formula	hole mass (measured) [m_e]
CuInTe2 (I-42d, chalcopyrite, heavy holes)	0.98
CdTe (light holes, 300 K)	0.13
ZnS (wurtzite)	0.7
AlSb (light holes)	0.12
AlSb (F-43m, zincblende, light holes, 300 K)	0.11
SnTe (8e+20 carriers per cm³, electric susceptibility mass, p-type, 77 K)	0.26
CdSe (density-of-states, 298 K)	1.5
CdS (P63mc, wurtzite, A valence band (Γ9), in the basal plane)	0.7
CoSb3 (4.1e+18 carriers per cm³, skutterudite, cyclotron mass, p-type)	0.15
Bi2Te3 (single valley, six valleys, longitudinal, 298 K)	0.21
Si (averaged effective mass)	0.39
InSe (γ, in the basal plane)	0.73